{"formula": "CaMnO3 (Pnma, powder, orthorhombic perovskite, shorter Mn-O(2) bond, for Mn-O, 298 K)", "source": "measured", "bond length [Å]": 1.898}
{"formula": "Be(CN)2 (tetrahedral metal coordination)", "source": "measured", "bond length [Å]": 1.718}